Experiments find that SiC (1503 K) has a microindentation hardness of 2.2 GPa.
Experiment gives WB a microindentation hardness of 37.5 GPa.
Experiments find that TaB2 (film, 100 g load, boride layer grown on metal at 1300 C for 5 h) has a microindentation hardness of 25 GPa.
Experiment gives W2C (hexagonal densely packed) a microindentation hardness of 14.5 GPa.
Experiment gives Mg2Al4Si5O18 (ceramic, α-cordierite, sintered combustion-derived powder, up to 97% dense) a microindentation hardness of 8 GPa.
Experiments find that ZrC (face-centred cubic) has a microindentation hardness of 26 GPa.
Experiment gives BeO (polycrystal, load 0.981 N, grain size 30 um, 97% dense, before irradiation) a microindentation hardness of 11.2 GPa.
Experiment gives C (amorphous, film, amorphous carbon, hydrogen-free, ion beam deposited at 750 eV on Ti) a microindentation hardness of 54 GPa.
Experiments find that SiC (β, Berkovich indenter, 2 N load) has a microindentation hardness of 36.84 GPa.
Experiments find that Cu (film, electroplated, largest grain size) has a microindentation hardness of 1 GPa.
Experiments find that InP (300 K) has a microindentation hardness of 4.3 GPa.
Experiment gives GaP (F-43m, sphalerite) a microindentation hardness of 9.45 GPa.
Experiments find that SiC has a microindentation hardness of 19 GPa.
Experiment gives Cu2GeS3 (298 K) a microindentation hardness of 4.55 GPa.
Experiment gives RhBe (cubic) a microindentation hardness of 13.7 GPa.
Experiments find that Al6Si2O13 (film, mullite, nanocrystalline sol-gel coating on SiC platelets, about 20 nm crystals) has a microindentation hardness of 15 GPa.
Experiments find that HfB2 has a microindentation hardness of 28 GPa.
Experiment gives B4C (ceramic, 298 K) a microindentation hardness of 48.5 GPa.
Experiment gives WC (hexagonal) a microindentation hardness of 24 GPa.
Experiment gives CrB2 (ceramic) a microindentation hardness of 18 GPa.
Experiments find that TiAl (powder, nanocrystalline, ~50 nm grains, mechanically alloyed and annealed, approximate) has a microindentation hardness of 11.67 GPa.
Experiments find that ZnSnSb2 has a microindentation hardness of 2.5 GPa.
Experiments find that HfSi2 (load 0.5 N) has a microindentation hardness of 9.3 GPa.
Experiments find that CrN (Fm-3m, B1) has a microindentation hardness of 11 GPa.
Experiments find that Si (Fd-3m, diamond, 293 K) has a microindentation hardness of 12.3 GPa.
Experiment gives Al2O3 a microindentation hardness of 11.8 GPa.
Experiment gives NbB2 (load 1 N, 298 K) a microindentation hardness of 20.9 GPa.
Experiment gives Yb2Si2O7 (bulk material) a microindentation hardness of 7.3 GPa.
Experiment gives SrB6 (load 0.3 N, 298 K) a microindentation hardness of 28.6 GPa.
Experiment gives TiB2 (load 0.3 N, 298 K) a microindentation hardness of 33 GPa.
Experiment gives ZrSi2 (load 0.5 N, 293 K) a microindentation hardness of 10.63 GPa.
Experiments find that TbB6 (load presumably 490 mN) has a microindentation hardness of 27.85 GPa.